Band gap
- AuSn: 0 eV
- AuTl: 0 eV
- AuTl2: 0 eV
- UAu2Al: 0 eV
- Au3Cu: 0 eV
- Au5Al2: 0 eV